Laboratory data

PrV2Al20 (high-quality samples) | measured | superconducting temperature 0.05 K
LuNi2B2C (I4/mmm, LuNi2B2C type) | measured | superconducting temperature 16 K